Measured properties

## K2CO3
Experimental results
formation enthalpy: -274.46 kcal/mol

## FePO4(H2O)4 (298 K)
Experimental results
formation enthalpy: -578.8 kcal/mol

## NaO2 (298.16 K)
Experimental results
formation enthalpy: -61.9 kcal/mol

## As (amorphous, β, relative to gray alpha As, 298 K)
Experimental results
formation enthalpy: 1 kcal/mol

## CsCl (298 K)
Experimental results
formation enthalpy: -106.31 kcal/mol

## USi (298 K)
Experimental results
formation enthalpy: -19.2 kcal/mol

## Na2PtCl6 (298 K)
Experimental results
formation enthalpy: -273.6 kcal/mol

## UOBr2 (298 K)
Experimental results
formation enthalpy: -246.9 kcal/mol

## KHCO3 (298 K)
Experimental results
formation enthalpy: -229.8 kcal/mol

## Hg2(NO3)2(H2O)2 (291 K)
Experimental results
formation enthalpy: -206.5 kcal/mol

## CuO (tenorite, 298 K)
Experimental results
formation enthalpy: -37.6 kcal/mol

## Mg(NO3)2 (298 K)
Experimental results
formation enthalpy: -188.97 kcal/mol

## Ba(ClO4)2(H2O)3 (298 K)
Experimental results
formation enthalpy: -404.3 kcal/mol

## RbH (298 K)
Experimental results
formation enthalpy: -12.98 kcal/mol

## ReCl5 (298 K)
Experimental results
formation enthalpy: -89 kcal/mol

## H2MoO4 (white, 298 K)
Experimental results
formation enthalpy: -256.9 kcal/mol

## CsCl (298 K)
Experimental results
formation enthalpy: -106.6 kcal/mol

## BaCrO4 (298 K)
Experimental results
formation enthalpy: -342.2 kcal/mol

## K2O (Fm-3m, anti-fluorite, 298 K)
Experimental results
formation enthalpy: -86.4 kcal/mol

## KCl (293 K)
Experimental results
formation enthalpy: -105 kcal/mol

## SmF3 (298 K)
Experimental results
formation enthalpy: -405 kcal/mol

## GaSb (298 K)
Experimental results
formation enthalpy: -10.7 kcal/mol

## SeO2 (crystalline)
Experimental results
formation enthalpy: -53.9 kcal/mol

## Sb2S3 (298 K)
Experimental results
formation enthalpy: -36 kcal/mol

## Cu(NO3)2(H2O)3 (298 K)
Experimental results
formation enthalpy: -290.9 kcal/mol

## Na2S(H2O)4.5 (298 K)
Experimental results
formation enthalpy: -416.9 kcal/mol

## NiBi (298 K)
Experimental results
formation enthalpy: -1.85 kcal/mol

## FeCO3
Experimental results
formation enthalpy: -172.8 kcal/mol

## (NH4)2SO3
Experimental results
formation enthalpy: -215.5 kcal/mol

## MnS (β, sphalerite, 298 K)
Experimental results
formation enthalpy: -47.6 kcal/mol

## Na2S2O5
Experimental results
formation enthalpy: -347.4 kcal/mol

## ZrH1.85 (ε, 298 K)
Experimental results
formation enthalpy: -38.2 kcal/mol